Experimental results

Researchers measured WCl6 (195 to 291 K) and found that its volume thermal expansion coefficient is 200 10⁻⁶/K.
Researchers measured CaGdAlO4 and found that its volume thermal expansion coefficient is 35 10⁻⁶/K.
Researchers measured SbBr3 (194 to 290 K) and found that its volume thermal expansion coefficient is 260 10⁻⁶/K.
Researchers measured NaCl (fcc, 300 K) and found that its volume thermal expansion coefficient is 117 10⁻⁶/K.
Researchers measured CaMgSi2O6 (diopside, monoclinic pyroxene, mean, up to 400 C) and found that its volume thermal expansion coefficient is 28 10⁻⁶/K.
Researchers measured KBr (Fm-3m, NaCl type, 303 to 348 K) and found that its volume thermal expansion coefficient is 120 10⁻⁶/K.
When Mg1.7Fe0.3SiO4 (olivine, 473 K) is measured, the volume thermal expansion coefficient is 28.3 10⁻⁶/K.
Researchers measured Li (298 K) and found that its volume thermal expansion coefficient is 140 10⁻⁶/K.
Researchers measured W (three times literature linear coefficient) and found that its volume thermal expansion coefficient is 13.2 10⁻⁶/K.
When CaAl2Si2O8 (anorthite, 1073 K) is measured, the volume thermal expansion coefficient is 20 10⁻⁶/K.
Researchers measured SiO2 (α quartz, 293 K) and found that its volume thermal expansion coefficient is 34 10⁻⁶/K.
When KNO2 (78 to 195 K) is measured, the volume thermal expansion coefficient is 140 10⁻⁶/K.
Researchers measured AlPO4 (F-43m, powder, high-cristobalite, above the low-high cristobalite transition) and found that its volume thermal expansion coefficient is 5.75 10⁻⁶/K.
When Mg2SiO4 (Pnma, polycrystal, forsterite, 298 K) is measured, the volume thermal expansion coefficient is 24 10⁻⁶/K.
Researchers measured Lu2W3O12 (orthorhombic, 473 to 1073 K) and found that its volume thermal expansion coefficient is -18.54 10⁻⁶/K.
When FeS (FeS V (HPP), high-pressure phase, EOS fit extrapolated to 0.1 MPa, taken as temperature-independent) is measured, the volume thermal expansion coefficient is 104.2 10⁻⁶/K.
Researchers measured CdCl2 (mean over range, 293 to 423 K) and found that its volume thermal expansion coefficient is 73 10⁻⁶/K.
When Al2O3 (293 K) is measured, the volume thermal expansion coefficient is 16.3 10⁻⁶/K.
Researchers measured B2O3 (373 to 423 K) and found that its volume thermal expansion coefficient is 50 10⁻⁶/K.
When Fe0.82Mg1.18SiO4 (olivine, 673 K) is measured, the volume thermal expansion coefficient is 32 10⁻⁶/K.
When SiO2 (quartz, 298 K) is measured, the volume thermal expansion coefficient is 36.2 10⁻⁶/K.
Researchers measured NaF (900 K) and found that its volume thermal expansion coefficient is 135 10⁻⁶/K.
Researchers measured KF (Fm-3m, NaCl structure) and found that its volume thermal expansion coefficient is 97 10⁻⁶/K.
When BaTiO3 (Pm-3m, cubic perovskite, paraelectric phase, 423 K) is measured, the volume thermal expansion coefficient is 50 10⁻⁶/K.
Researchers measured (Mg0.4Fe0.6)2SiO4 (Fd-3m, spinel, in vacuum, from Grüneisen-theory fit to measured V/V0, 1041 K) and found that its volume thermal expansion coefficient is 27.1 10⁻⁶/K.
Researchers measured KMnF3 (Pm-3m, cubic perovskite, 298 K) and found that its volume thermal expansion coefficient is 51.67 10⁻⁶/K.
When KCl (298 K) is measured, the volume thermal expansion coefficient is 114 10⁻⁶/K.
Researchers measured Hg (solid, solid at the melting point) and found that its volume thermal expansion coefficient is 171 10⁻⁶/K.
Researchers measured KBr (150 K) and found that its volume thermal expansion coefficient is 99.5 10⁻⁶/K.
When C (diamond, 293 K) is measured, the volume thermal expansion coefficient is 3 10⁻⁶/K.
When Y2(WO4)3 (Pbcn, orthorhombic, 293 to 1073 K) is measured, the volume thermal expansion coefficient is -20.9 10⁻⁶/K.
Researchers measured Ag (293 K) and found that its volume thermal expansion coefficient is 58 10⁻⁶/K.